Values from experiment

ZnTe (film, p-type N-doped, sputtered in Ar with 1% N2, approximate, Hall) by measurement -> hole mobility 1 cm²/(V s)
ZnGeP2 (2.5e+14 carriers per cm³, chalcopyrite, p-type, Se-doped, Hall, 300 K) by measurement -> hole mobility 0.5 cm²/(V s)
Ga0.7In0.3As (polycrystal, 1e+19 carriers per cm³, 300 K) by measurement -> hole mobility 70 cm²/(V s)
Ge by measurement -> hole mobility 1400 cm²/(V s)
PbSe (approximate value, 298 K) by measurement -> hole mobility 700 cm²/(V s)
AlSb (1e+16 carriers per cm³, p-type, purest sample, Hall, 298 K) by measurement -> hole mobility 400 cm²/(V s)
CuGaSe2 (4e+16 carriers per cm³, p-type, vacuum annealed, 76 K) by measurement -> hole mobility 0.2 cm²/(V s)
SiC (P63mc, 1.2e+15 carriers per cm³, 6H, p-type, Al-doped, Hall) by measurement -> hole mobility 101 cm²/(V s)
GaAs (1.8e+19 carriers per cm³, p-type, Be-implanted layer, annealed 950 C 10 s, Hall) by measurement -> hole mobility 81 cm²/(V s)
Te (trigonal, along c, 298 K) by measurement -> hole mobility 1260 cm²/(V s)
AlSb (undoped, p-type, 300 K) by measurement -> hole mobility 400 cm²/(V s)
GaSb (2e+16 carriers per cm³, p-type, 77 K) by measurement -> hole mobility 2500 cm²/(V s)
LaSe2 (film, 1.2e+19 carriers per cm³, p-type, sputtered and selenized at 800 C, Hall) by measurement -> hole mobility 1.95 cm²/(V s)
AlSb (F-43m, zincblende, acceptor density about 1e15 cm-3, 300 K) by measurement -> hole mobility 450 cm²/(V s)
C (Fd-3m, film, diamond, lightly B-doped, higher nitrogen in feed gas, 298 K) by measurement -> hole mobility 210 cm²/(V s)
ZnTe (film, 4.5e+17 carriers per cm³, zincblende, p-type, polycrystalline, 1 at.% Cu, annealed at 350 C, Hall, 298 K) by measurement -> hole mobility 20 cm²/(V s)
Hg0.74Cd0.26Te (film, 2.7e+16 carriers per cm³, p-type, As-doped, MOCVD layer, Hall, 77 K) by measurement -> hole mobility 351 cm²/(V s)
ZnSiAs2 (I-42d, 4e+14 carriers per cm³, chalcopyrite, p-type, undoped, 298 K) by measurement -> hole mobility 50 cm²/(V s)
CdS (highly resistive crystals, 300 K) by measurement -> hole mobility 15 cm²/(V s)
Sb2Te3 (R-3m, film, 2.1e+19 carriers per cm³, p-type, 98 nm thick epitaxial film, in the basal plane, Hall, 298 K) by measurement -> hole mobility 271 cm²/(V s)
ZnAs2 (1e+16 carriers per cm³, monoclinic, p-type, approximate, Hall, 297 K) by measurement -> hole mobility 50 cm²/(V s)
Bi2Te3 (heavy holes) by measurement -> hole mobility 510 cm²/(V s)
SiC (P63mc, 7e+16 carriers per cm³, 6H, p-type, 298 K) by measurement -> hole mobility 16 cm²/(V s)
InSb (relatively pure samples, Hall, 300 K) by measurement -> hole mobility 1100 cm²/(V s)